## Co (P63/mmc, hcp, 298 K)
Experimental results
unit cell: a = 2.507 Å, c = 4.07 Å